Experiments find that NaBr (direct) has a band gap of 7.1 eV.
Experiments find that AgGaSe2 (I-42d, chalcopyrite) has a band gap of 1.82 eV.
Experiment gives TiO2 (at T above 800 K) a band gap of 3.05 eV.
Experiments find that K2Hg3Ge2S8 (orthorhombic) has a band gap of 2.64 eV.